Values from experiment

- Fe2SiO4 (298 K): formation enthalpy (lab-measured) -347.3 kcal/mol
- La2(SeO4)3 (298 K): formation enthalpy (lab-measured) -688.2 kcal/mol
- Ti3O5 (298 K): formation enthalpy (lab-measured) -588 kcal/mol
- Li4SiO4 (298 K): formation enthalpy (lab-measured) -543.2 kcal/mol
- NH4Cl (solid, 298 K): formation enthalpy (lab-measured) -75.4 kcal/mol
- PtCl4(H2O)5 (298 K): formation enthalpy (lab-measured) -425.8 kcal/mol
- BeB4 (298 K): formation enthalpy (lab-measured) -20.8 kcal/mol
- PtS2 (298 K): formation enthalpy (lab-measured) -27.8 kcal/mol
- ScCl3 (298 K): formation enthalpy (lab-measured) -225.44 kcal/mol
- TlBr3 (298 K): formation enthalpy (lab-measured) -59 kcal/mol
- UBe13 (face-centered cubic, 298 K): formation enthalpy (lab-measured) -39.3 kcal/mol
- Zn(NH2)2 (powder): formation enthalpy (lab-measured) -35 kcal/mol
- AuF3 (298 K): formation enthalpy (lab-measured) -86.9 kcal/mol
- Zn(PO3)2 (298.15 K): formation enthalpy (lab-measured) -497.9 kcal/mol
- Co(NO3)2(H2O)2 (298 K): formation enthalpy (lab-measured) -244.2 kcal/mol
- CeIn3 (Pm-3m, AuCu3 type, 298 K): formation enthalpy (lab-measured) -47.88 kcal/mol
- H3PO2 (relative to white phosphorus): formation enthalpy (lab-measured) -145.5 kcal/mol
- PuH2 (298 K): formation enthalpy (lab-measured) -33.3 kcal/mol
- SrI2 (298 K): formation enthalpy (lab-measured) -136 kcal/mol
- MgI2 (CdI2 type, 298 K): formation enthalpy (lab-measured) -86 kcal/mol
- W4O11 (298 K): formation enthalpy (lab-measured) -741 kcal/mol
- MnO2 (P42/mnm, rutile (β)): formation enthalpy (lab-measured) -124.64 kcal/mol
- CaCl2: formation enthalpy (lab-measured) -190.7 kcal/mol
- KCl (Fm-3m, rock salt): formation enthalpy (lab-measured) -104 kcal/mol